Values from experiment

Rb3Cr2Cl9 was studied experimentally, and its melting point equals 874 °C. As measured, Li2In2SiSe6 (monoclinic, congruent) is found to have a melting point of 801 °C. RbBr2Cl was studied experimentally, and its melting point equals 76 °C. As measured, WCl5 (C2/m) is found to have a melting point of 253 °C. As measured, MgF2 (P42/mnm, rutile) is found to have a melting point of 1248 °C. As measured, Y2O3 (approximate value) is found to have a melting point of 2400 °C. As measured, Au0.687Ag0.313 (80 wt% Au, 20 wt% Ag contact alloy, average value) is found to have a melting point of 1030 °C. Ne (solid) was studied experimentally, and its melting point equals -248.7 °C. TiO2 (approximate) was studied experimentally, and its melting point equals 1800 °C. CrB2 was studied experimentally, and its melting point equals 2130 °C. As measured, Cs3Tb(SO4)3 (incongruent) is found to have a melting point of 958 °C. As measured, YS (cubic) is found to have a melting point of 2060 °C. Ta4.5Si (hexagonal, approximate) was studied experimentally, and its melting point equals 2510 °C. As measured, Ta4ZrC5 (approximate value) is found to have a melting point of 4000 °C. As measured, YbCl3(H2O)6 is found to have a melting point of 155 °C. As measured, SrCl2 is found to have a melting point of 848 °C.